Values from experiment

- K2HgO2 (for Hg-O): bond length (experimental) 1.95 Å
- Sb (R-3m, α, for Sb-Sb, 78 K): bond length (experimental) 2.903 Å
- SiS2 (low-pressure phase, tetrahedral metal coordination, for Si-S): bond length (experimental) 2.14 Å
- CaSe (for Ca-Se): bond length (experimental) 2.962 Å
- RbH3(SeO3)2 (P212121, I, Se(1)-O(1) bond, for Se-O, 298 K): bond length (experimental) 1.741 Å
- Sr2Fe0.97V0.03MoO6 (I4/m, powder, double perovskite, Fe-O(1), 2 bonds per octahedron, for Fe-O, 300 K): bond length (experimental) 1.998 Å
- Cu3TaS4 (for Ta-S): bond length (experimental) 2.26 Å
- KMnF4 (medium equatorial bond, second Mn site, for Mn-F, 19.1 K): bond length (experimental) 1.91 Å
- Sc2S3 (mean of 6, for Sc-S): bond length (experimental) 2.587 Å
- Na2WO4 (Fd-3m, for W-O): bond length (experimental) 1.783 Å
- P4O6S4 (tetragonal crystal, for P-O): bond length (experimental) 1.61 Å
- UB12 (Fm-3m, cubic, for U-B): bond length (experimental) 2.79 Å
- TiC (Fm-3m, rock salt (B1), for Ti-C): bond length (experimental) 2.165 Å
- SbSI (Pna21, ferroelectric (phase II), for Sb-I, 278 K): bond length (experimental) 2.987 Å
- RuO4 (mean within the tetrahedral molecule in the molecular crystal, for Ru-O): bond length (experimental) 1.698 Å
- HgI2 (for Hg-I): bond length (experimental) 2.788 Å
- ZnF2 (P42/mnm, rutile structure, four bonds to shared edges, for Zn-F): bond length (experimental) 2.043 Å
- N2O4 (monoclinic, unstable form, for N-N): bond length (experimental) 1.75 Å
- RbMnCl3(H2O)2 (α, orthorhombic, mean of 8 distances, for Rb-Cl): bond length (experimental) 3.48 Å
- NbCl4 (C2/m, monoclinic, metal-metal distance, for Nb-Nb): bond length (experimental) 3.06 Å
- Si (amorphous, film, evaporated, for Si-Si): bond length (experimental) 2.35 Å
- Tl2Mn2O7 (Fd-3m, pyrochlore, for Mn-O): bond length (experimental) 1.9 Å
- CaCO3 (R-3c, calcite, 6-fold coordination, for Ca-O): bond length (experimental) 2.356 Å
- Tl2Te3 (Cc, monoclinic, for Te-Te): bond length (experimental) 2.93 Å